{"formula": "Sb (enthalpy of atomization at 298.15 K, 298.15 K)", "source": "experimental", "cohesive energy [kJ/mol]": 262.3}
{"formula": "S (rhombic, atomization enthalpy at 298 K, 298 K)", "source": "experimental", "cohesive energy [kJ/mol]": 278.8}
{"formula": "Eu (heat of sublimation at 298 K, 298 K)", "source": "experimental", "cohesive energy [kJ/mol]": 175.3}
{"formula": "Ba (atomization enthalpy at 298 K, 298 K)", "source": "experimental", "cohesive energy [kJ/mol]": 180}
{"formula": "Ir (atomisation enthalpy at 298 K from standard-state element, 298 K)", "source": "experimental", "cohesive energy [kJ/mol]": 669}
{"formula": "Cu (Fm-3m, fcc)", "source": "experimental", "cohesive energy [kJ/mol]": 337.4}
{"formula": "La (sublimation enthalpy at 298 K, 298 K)", "source": "experimental", "cohesive energy [kJ/mol]": 422.9}
{"formula": "Pb (sublimation enthalpy to atoms at 298 K, 298 K)", "source": "experimental", "cohesive energy [kJ/mol]": 195.1}
{"formula": "Ru (standard enthalpy of atomization)", "source": "experimental", "cohesive energy [kJ/mol]": 643}
{"formula": "W (atomisation energy)", "source": "experimental", "cohesive energy [kJ/mol]": 837}
{"formula": "Be", "source": "experimental", "cohesive energy [kJ/mol]": 326.4}
{"formula": "Pb (Fm-3m, ccp, atomisation energy)", "source": "experimental", "cohesive energy [kJ/mol]": 196}
{"formula": "V (atomization enthalpy of standard state, 298 K)", "source": "experimental", "cohesive energy [kJ/mol]": 514.2}
{"formula": "RbF", "source": "experimental", "cohesive energy [kJ/mol]": 717}
{"formula": "Be (sublimation enthalpy at 25 C, 298 K)", "source": "experimental", "cohesive energy [kJ/mol]": 326}
{"formula": "Ar (Fm-3m, fcc, extrapolated to 0 K and zero pressure)", "source": "experimental", "cohesive energy [kJ/mol]": 7.74}